CoLu3 is a metallic conductor, and has no forbidden gap. LuRu2 is a metal ($E_g$ = 0 eV).